According to lab measurements, Ba0.9925(Mg0.33Ta0.67)O3 (ceramic, sintered at 1600 C) has a static permittivity of 24.7. According to lab measurements, SnO2 (P42/mnm, rutile, along c, 298 K) has a static permittivity of 9.4. In the laboratory, Ta2O5 (film, reactively sputtered, undoped) shows a static permittivity of 29.1. In the laboratory, KH2PO4 (clamped, along c) shows a static permittivity of 21. According to lab measurements, PbZr0.54Ti0.46O3 (film, doped with 2 at% Nb, sputtered on Pt(111)/Ti/SiO2/Si) has a static permittivity of 1100. According to lab measurements, Ba0.2La4Ti3.2O12.6 (at microwave frequency) has a static permittivity of 42. According to lab measurements, LiNbO3 (clamped, congruent, 2.5 mol% ZrO2, along c, 298 K) has a static permittivity of 30.5. In the laboratory, BaTiO3 (ceramic, 0.5 wt% Ho additive, at 1 kHz, 300 K) shows a static permittivity of 683.